Laboratory data

composition & method & linear thermal expansion coefficient [10⁻⁶/K] \\
\hline
LuPO4 (I41/amd, zircon, along a, 298 to 1273 K) & experiment & 6.04 \\
HfO2 (42 to 560 K) & experiment & 6.12 \\
MnTe (P63/mmc, α, NiAs type, mean over range up to 1291 K, along a) & experiment & 20.6 \\
Sn (tetragonal, smaller of two principal coefficients) & experiment & 15.5 \\
Ni (>99% purity) & experiment & 13.3 \\
AgCl (298 K) & experiment & 30.01 \\
Bi1.8Dy0.2Ru2O7 (Fd-3m, powder, pyrochlore, 300 to 1100 K) & experiment & 12 \\
Ti (α, 293 to 473 K) & experiment & 9.4 \\
C (Fd-3m, diamond, natural) & experiment & 1.1 \\
Mg (polycrystal, hexagonal, 298 K) & experiment & 25.8 \\
Bi2Sr2Ca2Cu3O10 (ceramic, Bi-2223, temperature range not stated; applied to cooling from 730 to 230 C) & experiment & 13.6 \\
Ca0.8Mg1.2Si2O6 (clinopyroxene, along b, 143 to 973 K) & experiment & 14.3 \\